Y2C3 was studied experimentally, and its microindentation hardness equals 900 kgf/mm². As measured, Ni3Al (single-phase casting) is found to have a microindentation hardness of 300 kgf/mm². TaSi2 (50 g load) was studied experimentally, and its microindentation hardness equals 1410 kgf/mm². Ta2Ge was studied experimentally, and its microindentation hardness equals 1640 kgf/mm². WSi2 (I4/mmm, C11b, 100 g load) was studied experimentally, and its microindentation hardness equals 1310 kgf/mm². LuB12 (Fm-3m, UB12 type, 100 g load, 10 s loading time, 293 K) was studied experimentally, and its microindentation hardness equals 2900 kgf/mm². As measured, CeSi2 is found to have a microindentation hardness of 520 kgf/mm².